Experimental results

## Na6Al6Si30O72(H2O)24 (clinoptilolite)
Measured results
unit cell: a = 7.41 Å, b = 17.89 Å, c = 15.85 Å

## Sr4Dy6(SiO4)6(OH)2 (P63/m, apatite)
Measured results
unit cell: a = 9.43 Å, c = 6.92 Å